Laboratory data

formula & method & linear thermal expansion coefficient [10⁻⁶/K] \\
\hline
SiC (P63mc, 6H, in the basal plane) & experiment & 4.3 \\
In0.53Ga0.47As (300 K) & experiment & 5.7 \\
BeO (ceramic, 99.5% beryllia, 298 to 573 K) & experiment & 7.5 \\
TeO2 (paratellurite, along c, 298 K) & experiment & 5.6 \\
Ni (electroformed) & experiment & 14 \\
Sn (I41/amd, polycrystal, β, 273 to 373 K) & experiment & 23 \\
Mg (P63/mmc, hcp, 873 K) & experiment & 36 \\
ZnO (in the basal plane, 300 to 673 K) & experiment & 5.5 \\
ZnS (β (cubic)) & experiment & 6.1 \\
PbMoO4 (tetragonal, along a) & experiment & 8.7 \\
BeO (ceramic, 99% beryllia, 298 to 473 K) & experiment & 5 \\
NbN0.95 (93 to 300 K) & experiment & 4.3 \\
V (200 K) & experiment & 8.3 \\
PbSe (Fm-3m, rock-salt, 300 K) & experiment & 19 \\
RbBr (270 K) & experiment & 37 \\
TaC (ceramic, 298 to 1273 K) & experiment & 6.5 \\
Al2O3 (ceramic, 99.5% pure, 298 to 1173 K) & experiment & 7.7 \\
Cr3Si (Pm-3n, A15, 298 to 1273 K) & experiment & 11 \\
KCl0.47Br0.53 & experiment & 42 \\
Co (α, hcp, 273 to 373 K) & experiment & 13 \\
Al2Fe (1200 K) & experiment & 19 \\
Zn(PO3)2 (amorphous, glass, below glass transition, heated at 5 K/min) & experiment & 7.3 \\
Al2O3 (sapphire, 60° orientation, 293 to 773 K) & experiment & 7.7 \\
C (cubic, 293 to 1073 K) & experiment & 3.2 \\